In the laboratory, Hf (P63/mmc, hcp) shows a resistivity of 32 μΩ cm. In the laboratory, Ni (bulk) shows a resistivity of 6.9 μΩ cm. According to lab measurements, Mg (electrical conductivity) has a resistivity of 4.42 μΩ cm. According to lab measurements, Fe (amorphous) has a resistivity of 100 μΩ cm. In the laboratory, Ru (film, hcp, plated) shows a resistivity of 7.46 μΩ cm. In the laboratory, Rh (fcc, conductivity, 273 K) shows a resistivity of 4.76 μΩ cm. According to lab measurements, MoSi2 (film, lowest reported) has a resistivity of 40 μΩ cm. According to lab measurements, Li (Im-3m, bcc, 273 K) has a resistivity of 8.55 μΩ cm. According to lab measurements, Mo (conductivity, rounded to one figure) has a resistivity of 5 μΩ cm. According to lab measurements, C36Cs (conductivity, graphite intercalation compound, in the basal plane, 300 K) has a resistivity of 8.33 μΩ cm. In the laboratory, RhP3 (Im-3, skutterudite, metallic, grown from tin flux, 298 K) shows a resistivity of 145 μΩ cm. According to lab measurements, W (hard drawn, 273 K) has a resistivity of 5.49 μΩ cm. In the laboratory, Pu (298 K) shows a resistivity of 140 μΩ cm. According to lab measurements, Pd (conductivity, 291 K) has a resistivity of 10.7 μΩ cm. In the laboratory, Al (conductor-grade aluminium, 293 K) shows a resistivity of 2.828 μΩ cm. In the laboratory, Ti2AlC (MAX phase, residual resistivity ratio 4.9, 300 K) shows a resistivity of 36 μΩ cm.